Reported measurements

When K2CdNi(NO2)6 (J2_1 or related type, cubic) is measured, the unit cell is a = 10.3 Å.
When AsNaZn (F-43m, MgAgAs type) is measured, the unit cell is a = 5.912 Å.
Researchers measured MnSeO4(H2O)2 (orthorhombic) and found that its unit cell is a = 10.47 Å, b = 10.51 Å, c = 9.24 Å.
Researchers measured La (P63/mmc, hcp (A3), 293 K) and found that its unit cell is a = 3.754 Å.
Researchers measured YMn1.5Ni3.5 (F-43m, AuBe5 type) and found that its unit cell is a = 7.025 Å.
When Ga13Na7 (R-3m, rhombohedral, hR360, prepared with excess Ga) is measured, the unit cell is a = 14.965 Å, c = 38.93 Å.
When GdN (298 K) is measured, the unit cell is a = 4.986 Å.
Researchers measured SrI2(H2O)2 (Pcmn setting) and found that its unit cell is a = 15.581 Å, b = 4.34 Å, c = 9.881 Å.
Researchers measured Mo6Se8 (R-3) and found that its unit cell is a = 9.54 Å, c = 11.21 Å.
Researchers measured Zr (P63/mmc, hcp, 298 K) and found that its unit cell is a = 3.23 Å, c = 5.133 Å.
Researchers measured Rb(UO2)(HSeO3)(SeO3) (P21/n setting) and found that its unit cell is a = 8.417 Å, b = 10.258 Å, c = 9.854 Å.
Researchers measured SrSO4 (orthorhombic) and found that its unit cell is a = 8.377 Å, b = 5.371 Å, c = 6.854 Å.
Researchers measured YNi3 (R-3m, powder, PuNi3 type) and found that its unit cell is a = 4.973 Å, c = 24.42 Å.
Researchers measured Nb3Ge (Pm-3n, Cr3Si type, Nb-rich limit of homogeneity range) and found that its unit cell is a = 5.177 Å.
When Ni0.3NbS2 is measured, the unit cell is a = 3.28 Å, c = 11.8 Å.
When Ti2Ga (hexagonal) is measured, the unit cell is a = 4.51 Å, c = 5.5 Å.
When NdFeSi (P4/nmm, PbFCl type) is measured, the unit cell is a = 4.057 Å, c = 6.893 Å.
When Ag8GeS6 (argyrodite, orthorhombic) is measured, the unit cell is a = 15.149 Å, b = 7.476 Å, c = 10.589 Å.
Researchers measured Rb2KGaF6 (Fm-3m, cubic Fm-3m) and found that its unit cell is a = 8.807 Å.
When Pb5(AsO4)3Cl (P63/m, powder, apatite) is measured, the unit cell is a = 10.25 Å, c = 7.46 Å.
Researchers measured K2CaNi(NO2)6 (cubic) and found that its unit cell is a = 10.31 Å.
Researchers measured Pb5(VO4)3Cl (vanadinite) and found that its unit cell is a = 10.33 Å, c = 7.35 Å.
Researchers measured Dy6Al3.33S14 (Ce6Al3.33S14 type) and found that its unit cell is a = 9.65 Å, c = 6.07 Å.
When Fe(OH)3 (monoclinic) is measured, the unit cell is a = 9.92 Å, b = 5.12 Å, c = 8.99 Å.
Researchers measured Ce3Ni2B2N3 (tetragonal) and found that its unit cell is c = 20.25 Å.
Researchers measured Ag17.6Pb12.8Sb38.1As11.5S96 (arsenquatrandorite) and found that its unit cell is a = 19.057 Å, b = 17.039 Å, c = 12.911 Å.
Researchers measured U2N3 (P-3m1, hexagonal La2O3 type, surface reaction layer on uranium, N content not verified) and found that its unit cell is a = 3.69 Å, c = 5.83 Å.
When FeSbS (gudmundite) is measured, the unit cell is a = 6.03 Å, b = 5.93 Å, c = 6.03 Å.
When Rb1.75Pt(CN)4(H2O)1.5 (monoclinic) is measured, the unit cell is a = 10.56 Å, b = 33.2 Å, c = 11.74 Å.
Researchers measured RbClO4 (HO5 type (cubic), 513 K) and found that its unit cell is a = 7.68 Å.
Researchers measured Ca2Bi2O5 (powder) and found that its unit cell is a = 10.107 Å, b = 10.125 Å, c = 10.462 Å.
Researchers measured Co2SnO4 (Fd-3m, spinel) and found that its unit cell is a = 8.605 Å.